According to lab measurements, Sb2S3 (stibnite) has a melting point of 546 °C. According to lab measurements, Na2SO4(H2O)10 (Glauber's salt) has a melting point of 32 °C. According to lab measurements, Re (close-packed hexagonal) has a melting point of 3180 °C. According to lab measurements, V4C3 has a melting point of 2500 °C. In the laboratory, Al(NO3)3(H2O)8 shows a melting point of 88 °C. According to lab measurements, FXeOClO3 (solid, melts with decomposition) has a melting point of 16.5 °C. According to lab measurements, TcF5 has a melting point of 50 °C. In the laboratory, CaAl2O4 (P21/c, monoclinic, beta-tridymite type) shows a melting point of 1606 °C. According to lab measurements, Rb2O3 (Th3P4 type) has a melting point of 489 °C. In the laboratory, Pt0.852Co0.148 (5 wt% Co) shows a melting point of 1765 °C. In the laboratory, CaF2 shows a melting point of 1400 °C. According to lab measurements, Ge (approximate) has a melting point of 938 °C. In the laboratory, Ga2Te3 (congruent) shows a melting point of 812 °C. In the laboratory, TiO2 (rutile) shows a melting point of 1912 °C. According to lab measurements, K7Nb3Cl15 (α) has a melting point of 725 °C. In the laboratory, Cu2GeTe3 (ZnS type) shows a melting point of 504 °C. In the laboratory, USb shows a melting point of 1849 °C. According to lab measurements, SiCl4 has a melting point of -67.7 °C. According to lab measurements, NbCl5 has a melting point of 204.2 °C. In the laboratory, PuC2 shows a melting point of 2252 °C. In the laboratory, Cu (99.99% Cu) shows a melting point of 1083 °C. According to lab measurements, Cs4Pb(PSe4)2 has a melting point of 616 °C. In the laboratory, GeTe (Fm-3m, β, NaCl type, congruent, at 50.6 at.% Te) shows a melting point of 724 °C. According to lab measurements, Si has a melting point of 1414 °C. In the laboratory, KMnCl3 (congruent) shows a melting point of 507 °C. In the laboratory, K2CuCl3 shows a melting point of 244 °C. According to lab measurements, Ti3Ir (Pm-3n, A15, incongruent, peritectic) has a melting point of 1520 °C. In the laboratory, SiHBr3 shows a melting point of -74 °C. According to lab measurements, Pt0.7303Ni0.2697 has a melting point of 1710 °C. In the laboratory, FeSb2 (incongruent) shows a melting point of 732 °C. According to lab measurements, TiSi2 (Fddd, C54 orthorhombic) has a melting point of 1540 °C. According to lab measurements, SO3 (β, melts with depolymerisation) has a melting point of 32.5 °C.